- BaF2 (at 589 nm, cubic): refractive index (lab-measured) 1.475
- AlP (F-43m, zincblende, at band-gap photon energy, 298 K): refractive index (lab-measured) 3.03
- Al2O3 (at 589 nm, corundum (sapphire), least principal value, 298 K): refractive index (lab-measured) 1.76
- Mg1.28Fe0.72SiO4 (Pnma, at 589 nm, olivine, natural mineral, minor Mn and Ca, least principal value): refractive index (lab-measured) 1.71
- Na2CO3 (at 589 nm, greatest principal value): refractive index (lab-measured) 1.544
- GaP (at 548 nm, at the bandgap wavelength): refractive index (lab-measured) 3.452
- AlO(OH) (at 589 nm, boehmite): refractive index (lab-measured) 1.65
- Ca1.78Na0.32K0.13Al3.61Si8.29O24(H2O)12.49 (at 589 nm, chabazite, natural mineral, biaxial, least principal value): refractive index (lab-measured) 1.4848
- Se (film, near-IR): refractive index (lab-measured) 2.48
- NH4NO3 (at 589 nm, hexagonal, least principal value): refractive index (lab-measured) 1.493
- NaAlSi2O6 (at 589 nm, jadeite, least principal value): refractive index (lab-measured) 1.64
- KBr (Fm-3m, at 486 nm, rock-salt): refractive index (lab-measured) 1.5716
- FeSO4(H2O)7 (at 589 nm, melanterite, least principal value, 298 K): refractive index (lab-measured) 1.471
- Be2BO3(OH) (at 535 nm, hambergite, greatest principal value): refractive index (lab-measured) 1.6331
- CaPd(CN)4(H2O)5 (at 541 nm, orthorhombic, least principal value): refractive index (lab-measured) 1.549
- CuI (F-43m, at 535 nm, marshite, natural crystal, Tl line): refractive index (lab-measured) 2.385